InTlSnS4 exhibits a band gap of approximately 1.8 eV. K2SnAs2S6 is a semiconductor. Its band gap is 1.89 eV.